Ta4SiTe4 (orthorhombic) | measured | unit cell c = 4.8 Å
Nb0.277Ti0.463Mo0.2605 (bcc, quenched from 1100 C) | measured | unit cell a = 3.22 Å
AgPbBiSe3 (cubic) | measured | unit cell a = 5.954 Å
Ca4Si2O7F2 (cuspidine) | measured | unit cell a = 10.906 Å, b = 10.521 Å, c = 7.518 Å
Fe2Gd2C3 (hexagonal) | measured | unit cell a = 8.388 Å, c = 10.26 Å
Pt8In2P (tetragonal) | measured | unit cell a = 3.95 Å, c = 11.02 Å
Fe2Ge (P63/mmc, NiAs type, composition may deviate from nominal) | measured | unit cell a = 4.03 Å, c = 5.02 Å
Co4Cs7Se8 (Cs7Fe4Te8 type) | measured | unit cell a = 19.473 Å, b = 8.798 Å, c = 17.265 Å
V0.985Al0.015O2 (T (triclinic), triclinic C-centred cell, 173 K) | measured | unit cell a = 9.065 Å, b = 5.749 Å, c = 4.521 Å
Pd5Te3 (film, rhombohedral) | measured | unit cell a = 11.677 Å, c = 11.05 Å
Dy3InN (cubic) | measured | unit cell a = 4.786 Å
YNiB3 (P4/mmm, tetragonal) | measured | unit cell a = 3.782 Å, c = 11.347 Å
Ba6Ti17O40 (monoclinic) | measured | unit cell b = 17.103 Å, c = 9.891 Å
FeOCl (powder) | measured | unit cell a = 3.773 Å, b = 7.91 Å, c = 3.301 Å
Mg2Si (Fm-3m, cubic C1) | measured | unit cell a = 6.339 Å
Nb2C (β, hexagonal, probably ε-Fe2N type) | measured | unit cell a = 5.407 Å, c = 4.974 Å
CaAl2Si3O10(H2O)3 (scolecite, F1d1 setting) | measured | unit cell a = 18.51 Å, b = 18.97 Å, c = 6.53 Å
YbNi2Sn (Fm-3m, MnCu2Al type) | measured | unit cell a = 6.355 Å
V2O5 | measured | unit cell a = 11.51 Å, b = 4.369 Å, c = 3.563 Å
LaAg0.80Au0.20Sb2 (powder) | measured | unit cell a = 4.399 Å, c = 10.767 Å
Co(NH3)6I3 | measured | unit cell a = 10.91 Å
CuGaSiSe4 (tetragonal) | measured | unit cell a = 5.579 Å
Tl (Im-3m, bcc, above 230 °C) | measured | unit cell a = 3.874 Å
Ni61.8P2.6Sn35.5 (P63/mmc, Ni3Sn2 HT, InNi2 type, composition from microprobe) | measured | unit cell a = 4.068 Å, c = 5.161 Å